{"formula": "InGaZnO4", "source": "measured", "electronic permittivity": 3.6}
{"formula": "AgBr (from squared refractive index)", "source": "measured", "electronic permittivity": 5.08}
{"formula": "GeTe (amorphous, film)", "source": "measured", "electronic permittivity": 11}
{"formula": "RbBr", "source": "measured", "electronic permittivity": 2.3}